Measured properties

Experiments find that ZnTe (approximate value, with ZnSe, ZnTe's edge is higher) has a size of the valence band offset of 0.6 eV.
Experiment gives GaN (wurtzite, nonpolar, nanorod heterostructure, with AlN, GaN's edge is higher) a size of the valence band offset of 0.6 eV.
Experiment gives Si3N4 (amorphous, film, with Si, Si's edge is higher) a size of the valence band offset of 2 eV.
Experiment gives GaAs ((100) face, intrinsic value, no Si interlayer, with AlAs) a size of the valence band offset of 0.4 eV.
Experiments find that ZrO2 (with Si0.75Ge0.25) has a size of the valence band offset of 3.13 eV.
Experiments find that WSe2 (between bilayer and monolayer of the same compound, lateral homojunction, with WSe2) has a size of the valence band offset of 0.12 eV.
Experiments find that In0.53Ga0.47As (low temperature, near 0 K, with InP, In0.53Ga0.47As's edge is higher) has a size of the valence band offset of 0.36 eV.
Experiment gives GaN (heterojunction listed as GaN/AlN, on SiC or Al2O3, with AlN, GaN's edge is higher) a size of the valence band offset of 0.6 eV.
Experiment gives Si (with SiO2) a size of the valence band offset of 4.4 eV.
Experiments find that ZnSe (average of several measurements, amorphous and crystalline Ge, with Ge, Ge's edge is higher) has a size of the valence band offset of 1.4 eV.
Experiment gives SiO2 (plasma oxidation of Si, with GaN, GaN's edge is higher) a size of the valence band offset of 2 eV.
Experiments find that HfO2 (film, sputtered HfO2 on sputtered IGZO, with InGaZnO4, InGaZnO4's edge is higher) has a size of the valence band offset of 0.38 eV.
Experiments find that ZnSe ((110) face, crystalline ZnSe deposited on hot GaAs(110), with GaAs, GaAs's edge is higher) has a size of the valence band offset of 0.96 eV.
Experiments find that Al2O3 (film, γ, γ-Al2O3 on β-Ga2O3, with Ga2O3, Ga2O3's edge is higher) has a size of the valence band offset of 0.74 eV.
Experiment gives ZrO2 (film, oxide grown by PLD, with Ge, Ge's edge is higher) a size of the valence band offset of 3.36 eV.
Experiment gives ZnTe (crystalline ZnTe on GaSb(110), with GaSb) a size of the valence band offset of 0.34 eV.
Experiments find that Cu2O (film, annealed at 573 K, with CuO, Cu2O's edge is higher) has a size of the valence band offset of 0.38 eV.
Experiment gives Si (amorphous, film, both layers hydrogenated (a-Si:H/a-Si3N4:H), with Si3N4, Si's edge is higher) a size of the valence band offset of 1.2 eV.
Experiment gives Si (superclean thermal oxide about 2 nm, annealed in H2/Ar at 450 C for 30 min, with SiO2) a size of the valence band offset of 4.7 eV.
Experiment gives Ga2O3 (HfSiO4 by ALD, with HfSiO4, Ga2O3's edge is higher) a size of the valence band offset of 0.02 eV.
Experiment gives Ga0.51In0.49P (with GaAs, GaAs's edge is higher, 300 K) a size of the valence band offset of 0.24 eV.
Experiments find that CdTe ((111) face, PbTe on CdTe(111)B, with PbTe) has a size of the valence band offset of 0.135 eV.
Experiment gives AlAs (with GaAs) a size of the valence band offset of 0.5 eV.
Experiments find that CuI (with Ga2O3) has a size of the valence band offset of 0.25 eV.
Experiment gives Co3O4 (film, ALD film on anodic TiO2 nanotubes, with TiO2, Co3O4's edge is higher) a size of the valence band offset of 1.42 eV.
Experiments find that Ge (Ge grown on Si, not strain-free, with Si) has a size of the valence band offset of 0.74 eV.
Experiments find that ZnSe ((110) face, ZnSe grown on Ge, with Ge, Ge's edge is higher) has a size of the valence band offset of 1.3 eV.
Experiments find that AlAs (with GaAs, GaAs's edge is higher) has a size of the valence band offset of 0.45 eV.
Experiment gives AlN (film, wurtzite, AlN grown on InN, strained, with InN) a size of the valence band offset of 1.32 eV.
Experiment gives GaSb (F-43m, zincblende, with InAs, GaSb's edge is higher, 295 K) a size of the valence band offset of 0.51 eV.
Experiments find that ZnSe ((110) face, ZnSe grown on GaAs at 300 C, with GaAs) has a size of the valence band offset of 0.96 eV.
Experiment gives ZnSe (with ZnTe) a size of the valence band offset of 0.98 eV.